[experimental] PbSe (elastic, 300 K): Debye temperature = 190 K
[experimental] I8Sn24P19.3 (type-I clathrate, calorimetric): Debye temperature = 265 K
[experimental] Nb0.75Zr0.25 (Im-3m, bcc, calorimetric): Debye temperature = 246 K
[experimental] CaMgSiO4 (elastic, 298 K): Debye temperature = 570 K
[experimental] Ar (solid, from specific heat at T near half the Debye temperature, calorimetric): Debye temperature = 90 K
[experimental] Dy: Debye temperature = 172 K
[experimental] Cu3AsSe4 (sphalerite): Debye temperature = 169 K
[experimental] CaF2 (Fm-3m, fluorspar, best fit of Debye curve to heat capacity over the range, calorimetric, 17 to 328 K): Debye temperature = 474 K
[experimental] La (calorimetric, 0 K): Debye temperature = 142 K
[experimental] Ru (hcp, calorimetric, 0 K): Debye temperature = 500 K
[experimental] As (crystalline, calorimetric): Debye temperature = 282 K
[experimental] Cs (bcc): Debye temperature = 42 K
[experimental] Na (Debye fit near T/theta = 0.3, calorimetric): Debye temperature = 150 K
[experimental] Al (Fm-3m, fcc, from specific heat between θ/2 and θ, calorimetric): Debye temperature = 380 K
[experimental] Tl (P63/mmc, hcp): Debye temperature = 78 K
[experimental] ZrZn2 (amorphous, as-sputtered, pressed pellet, non-magnetic, calorimetric): Debye temperature = 210 K
[experimental] Th (low temperature, calorimetric): Debye temperature = 168 K
[experimental] Na (Bloch-Grüneisen fit, high-temperature value (theta/3 to theta), resistivity): Debye temperature = 195 K
[experimental] Fe (from low-temperature T^3 heat capacity, calorimetric): Debye temperature = 428 K
[experimental] Hg (solid, low-temperature limit, calorimetric): Debye temperature = 72 K
[experimental] V3Si (Pm-3n, A15, elastic): Debye temperature = 300 K
[experimental] Ba8Ga16Ge30 (n-type, diffraction): Debye temperature = 274 K
[experimental] Cu (calculated from compressibility, Poisson's ratio and density, elastic): Debye temperature = 329 K
[experimental] Au (Fm-3m, fcc, low-temperature limit (T to 0 K), calorimetric): Debye temperature = 162.3 K
[experimental] Ag (limit T to 0 K, elastic, 0 K): Debye temperature = 226.4 K
[experimental] C (Fd-3m, diamond, from T^3 range at low temperature, calorimetric): Debye temperature = 2230 K
[experimental] Hg (α (trigonal)): Debye temperature = 88 K
[experimental] Rb (from low-temperature heat capacity, calorimetric): Debye temperature = 56 K
[experimental] Ba8Ni0.8Zn6.4Ge38.8 (resistivity): Debye temperature = 300 K
[experimental] Rb (from low-temperature specific heat, calorimetric): Debye temperature = 60 K
[experimental] Ti (hex): Debye temperature = 380 K
[experimental] AgGaTe2 (I-42d, chalcopyrite): Debye temperature = 212 K